composition & method & optical gap [eV] \\
\hline
CuInSe2 (I-42d, chalcopyrite, 300 K) & experiment & 1.0 \\
Si0.7C0.3 (amorphous, film, hydrogenated) & experiment & 2.3 \\
Si (from absorption threshold wavelength, 290 K) & experiment & 1.1 \\
Sb0.02Se0.98 (amorphous, film, Tauc gap, optical absorption, 298 K) & experiment & 2.0 \\
Si (amorphous, film, hydrogenated a-Si:H, Tauc gap, approximate) & experiment & 1.7 \\
ZnO (film, hexagonal, from (alpha h nu)^2 plot, spin-coated, annealed 300-400 C, transmittance) & experiment & 3.3 \\
MgTiO3 & experiment & 3.7 \\
ZnS (film, rf-sputtered, thin-film analyzer) & experiment & 3.7 \\
TiO2 (film, N-S co-doped sol-gel, iron-oxide contaminated, on passivated stainless steel, diffuse reflectance) & experiment & 3.0 \\
TaON (powder, baddeleyite, diffuse reflectance onset, 298 K) & experiment & 2.5 \\
SbSBr (E perpendicular to c, at absorption coefficient 500 cm-1, optical absorption, in the basal plane, 292 K) & experiment & 2.3 \\
V2O5 (film, sol-gel, sol with added acetone, annealed 320 °C, Tauc plot) & experiment & 2.8 \\